By experiment, one obtains for Cr2O3(H2O)8.5 (hydrous oxide, poorly crystallized, proton conduction, for H) an activation energy of ionic conduction of 0.17 eV. By experiment, one obtains for PbI2 (intrinsic, above 548 K, 2000 A thick plates) an activation energy of ionic conduction of 1.31 eV. Measurements on (ZrO2)0.92(Y2O3)0.08 (for O, 1123 to 1273 K) yield an activation energy of ionic conduction of 0.91 eV. By experiment, one obtains for KFeSi3O8 (orthoclase, high-temperature branch above the conductivity kink, for K, 873 to 1073 K) an activation energy of ionic conduction of 0.87 eV.